Laboratory data

| composition | Néel temperature [K], experimental |
|---|---|
| Gd2(SO4)3(H2O)8 | 0.182 |